Values from experiment

Measurements on Ho2O3 (gate dielectric) yield a static permittivity of 12.

Measurements on LiNbO3 (film, at 1 MHz, <0001> textured polycrystalline film, 0.37 um, sputtered in Ar, along c, 293 K) yield a static permittivity of 28.

By experiment, one obtains for TiO2 (ceramic, rutile, at 1 MHz, fully dense) a static permittivity of 85.

Measurements on Pb(Zr0.52Ti0.48)O3 (at 1 kHz) yield a static permittivity of 1300.

Measurements on Al2O3 (ceramic, alumina substrate ceramic) yield a static permittivity of 9.4.

Measurements on Pb0.6Ca0.4Fe0.45Nb0.45Sn0.1O3 (ceramic, at microwave frequency) yield a static permittivity of 143.

Measurements on C (diamond, at 1 MHz, 298 K) yield a static permittivity of 5.5.

By experiment, one obtains for SiO2 (amorphous, film, LPCVD from SiH4+O2 at 450 C, contains H) a static permittivity of 4.3.